Laboratory data

ZnS (for S, 1013 to 1373 K) | measured | diffusion prefactor D0 8e-05 cm²/s
W (bcc, low-temperature term of two-exponential fit, for W) | measured | diffusion prefactor D0 0.0464 cm²/s
W (bcc, second term of two-exponential fit, for W, 1705 to 3409 K) | measured | diffusion prefactor D0 46 cm²/s
Fe (γ, chemical diffusion, solid solution range, for S, 1473 to 1625 K) | measured | diffusion prefactor D0 2.42 cm²/s
W (polycrystal, wires, 99.86% purity, for C, 2073 to 3073 K) | measured | diffusion prefactor D0 0.00922 cm²/s
Si (for P) | measured | diffusion prefactor D0 1400 cm²/s
Fe (α, for N) | measured | diffusion prefactor D0 0.004 cm²/s
Al0.92Zn0.08 (polycrystal, for Al, 613 to 733 K) | measured | diffusion prefactor D0 0.087 cm²/s